{"formula": "Pd ((111) face, initial, low coverage, for O2, 300 K)", "source": "measured", "heat of adsorption [kJ/mol]": 205}
{"formula": "Fe ((111) face, molecular adsorption (alpha state), low coverage about 1e14 molecules per cm2, for N2)", "source": "measured", "heat of adsorption [kJ/mol]": 30}
{"formula": "Pd (film, initial heat, polycrystalline evaporated film, for CO)", "source": "measured", "heat of adsorption [kJ/mol]": 180}
{"formula": "Pd ((111) face, low coverage, for O2, 300 K)", "source": "measured", "heat of adsorption [kJ/mol]": 205}
{"formula": "Ge (chemisorption, for O2)", "source": "measured", "heat of adsorption [kJ/mol]": 554.4}
{"formula": "Al2O3 (powder, δ,θ, zero coverage, approximate, pre-outgassed at 773 K, for CO, 303 K)", "source": "measured", "heat of adsorption [kJ/mol]": 60}
{"formula": "Ni ((100) face, desorption energy, beta2 state, for H)", "source": "measured", "heat of adsorption [kJ/mol]": 48}
{"formula": "Ta (physisorption, low coverage, approximate, for Xe)", "source": "measured", "heat of adsorption [kJ/mol]": 22}
{"formula": "Pt ((110) face, for CO)", "source": "measured", "heat of adsorption [kJ/mol]": 130}
{"formula": "SiO2 (second-law, tracer amounts, for PoCl4)", "source": "measured", "heat of adsorption [kJ/mol]": 69}
{"formula": "C (powder, graphite, n-hexane, low coverage, graphitised carbon black, for C6H14)", "source": "measured", "heat of adsorption [kJ/mol]": 42}
{"formula": "Fe ((100) face, initial heat, low coverage, for CO)", "source": "measured", "heat of adsorption [kJ/mol]": 105}
{"formula": "Pd (stepped surface 9(111)x(111), for H2)", "source": "measured", "heat of adsorption [kJ/mol]": 99}
{"formula": "Mo ((110) face, desorption energy, dissociated beta-state, for N2)", "source": "measured", "heat of adsorption [kJ/mol]": 339}
{"formula": "C (graphite, monolayer binding energy on HOPG, for Xe)", "source": "measured", "heat of adsorption [kJ/mol]": 23}
{"formula": "MgO (film, (100) face, first 2-4% of a monolayer, thin film on Mo(100), for Cu, 298 K)", "source": "measured", "heat of adsorption [kJ/mol]": 240}
{"formula": "Al2O3 (powder, transition alumina (γ and δ,θ), zero coverage, CO species B on tetrahedral Al sites, IR band near 2215 cm-1, for CO)", "source": "measured", "heat of adsorption [kJ/mol]": 73}
{"formula": "W (beta state, desorption peak at 1200 K, for N2)", "source": "measured", "heat of adsorption [kJ/mol]": 300}
{"formula": "Mo (initial heat of chemisorption, for H2)", "source": "measured", "heat of adsorption [kJ/mol]": 167.2}
{"formula": "SiO2 (second-law, tracer amounts, for ZrCl4)", "source": "measured", "heat of adsorption [kJ/mol]": 97}
{"formula": "Cr2O3 ((001) face, for H2O)", "source": "measured", "heat of adsorption [kJ/mol]": 60.9}
{"formula": "Cr (initial heat of chemisorption, for H2)", "source": "measured", "heat of adsorption [kJ/mol]": 188.4}
{"formula": "Ag (associative, for CO)", "source": "measured", "heat of adsorption [kJ/mol]": 27}
{"formula": "Pt ((111) face, dissociative adsorption, approximate average of several data, for H2)", "source": "measured", "heat of adsorption [kJ/mol]": 70}